Reported measurements

compound, source, linear thermal expansion coefficient [10⁻⁶/K]
"Ti2O3 (along a, 283 to 333 K)", experimental, -5.8
V (1000 K), experimental, 11.6